composition & method & density [g/cm³] \\
\hline
Pu2C3 (I-43d, powder, body-centred cubic, X-ray density) & experiment & 12.7 \\
Cd0.5Y3GeS7 (hexagonal, calculated from X-ray cell) & experiment & 4.294 \\
Cu3Sn7Pb8Sb3S28 (lévyclaudite-(Sb), calculated from X-ray structure, synthetic Sb end member, ideal formula) & experiment & 5.709 \\
Ga & experiment & 5.97 \\